Measured properties

[experimental] Cu2SiS3 (low-temperature, 298 K): unit cell = c = 10.16 Å
[experimental] GeBi4Te7 (hexagonal): unit cell = a = 4.35 Å, c = 23.93 Å
[experimental] Ba8Ga16Sn30 (I-43m, clathrate): unit cell = a = 11.6 Å
[experimental] CeSn3 (powder, 164 K): unit cell = a = 4.71 Å
[experimental] Ba(UO2)2(PO4)2(H2O)6 (P4/nmm, meta-uranocircite II, tetragonal): unit cell = a = 6.94 Å, c = 16.83 Å
[experimental] Cs2LiCeCl6 (Fm-3m, elpasolite (cubic K2NaAlF6 type)): unit cell = a = 10.68 Å
[experimental] MoO3 (molybdite, 299 K): unit cell = a = 3.96 Å, b = 13.86 Å, c = 3.7 Å
[experimental] Hg3Te2Br2 (I213, cubic): unit cell = a = 9.54 Å
[experimental] Zr5Ge3 (P63/mcm, Mn5Si3 type, at 31.2% Ge): unit cell = a = 7.99 Å
[experimental] MoSi2 (I4/mmm, C11b): unit cell = a = 3.21 Å, c = 7.86 Å
[experimental] GaP (temperature approximate, 873 K): unit cell = a = 5.47 Å
[experimental] MnO (NaCl type, low temperature, pseudo-cubic chemical cell below Neel point): unit cell = a = 4.43 Å
[experimental] Mg2MnO2(BO3) (orthopinakiolite): unit cell = a = 18.36 Å, b = 12.59 Å, c = 6.07 Å
[experimental] ZnPS3 (monoclinic): unit cell = a = 5.98 Å
[experimental] Ce0.8Y0.2PdAl (P-62m, ZrNiAl type, 298 K): unit cell = a = 7.2 Å, c = 4.2 Å
[experimental] Ga2O3 (P63mc, ε, hexagonal): unit cell = c = 9.26 Å
[experimental] BaY0.5Re0.5O3 (Fm-3m, (NH4)3FeF6 type): unit cell = a = 8.37 Å
[experimental] BeTe (F-43m, film, zinc blende, epitaxial film, 300 K): unit cell = a = 5.63 Å
[experimental] Tb (P63/mmc, hcp): unit cell = a = 3.58 Å, c = 5.66 Å
[experimental] HoAl3 (HoAl3 type): unit cell = a = 6.05 Å, c = 35.93 Å
[experimental] CuBe (Pm-3m, B2 (CsCl type)): unit cell = a = 2.69 Å
[experimental] MoS2 (molybdenite, hexagonal): unit cell = a = 3.16 Å, c = 12.29 Å
[experimental] GdNiGa4 (YNiAl4 type): unit cell = a = 4.1 Å, b = 15.36 Å, c = 6.59 Å
[experimental] Rh2ZnO4: unit cell = a = 8.54 Å
[experimental] SmBaSrCu3O6.9 (tetragonal, oxygen content approximate): unit cell = a = 3.85 Å
[experimental] Ce0.55U0.45O2.3 (Fm-3m, fluorite, saturated solid solution, approximate composition): unit cell = a = 5.42 Å
[experimental] Li2Sr6CdGe4S16 (cubic): unit cell = a = 13.92 Å
[experimental] LiCd3 (P63/mmc, A3): unit cell = a = 3.08 Å, c = 4.89 Å
[experimental] Na2BaTi2O2Si4O12 (batisite): unit cell = a = 10.4 Å, b = 13.85 Å, c = 8.1 Å
[experimental] MgF2: unit cell = a = 4.64 Å, c = 3.06 Å
[experimental] PtSi (oP8): unit cell = a = 5.93 Å
[experimental] BaMo2P4O16: unit cell = a = 6.44 Å, b = 12.38 Å, c = 9.16 Å